Measured properties

| compound | density [g/cm³], lab-measured |
|---|---|
| Mn3O4 (hausmannite, 298 K) | 4.873 |